Measured properties

Researchers measured Ca9Si6O21(H2O) (at 589 nm, middle principal value) and found that its refractive index is 1.6.
When CuInSe2 (I-42d, chalcopyrite) is measured, the refractive index is 2.9.
Researchers measured Mn16(AsO2OH)3(Si12O30)(OH)14 (at 589 nm, schallerite, along c) and found that its refractive index is 1.7.
When CaAl2Si2O8 (at 589 nm, anorthite, natural, 98 mol% anorthite, least principal value) is measured, the refractive index is 1.6.
When Zn5(CO3)2(OH)6 (at 589 nm, hydrozincite, anisotropic crystal) is measured, the refractive index is 1.7.
When CaHAsO4 (at 589 nm, greatest principal value) is measured, the refractive index is 1.7.
Researchers measured GaN (P63mc, film, at 370 nm, wurtzite, in the basal plane) and found that its refractive index is 2.7.
When ZnS (at 500 nm) is measured, the refractive index is 2.4.